Laboratory data

According to lab measurements, Dy3Ga5O12 (Ia-3d, garnet) has a Néel temperature of 0.36 K.
In the laboratory, LuMn0.5Fe0.5O3 (P63cm, powder, hexagonal) shows a Néel temperature of 119 K.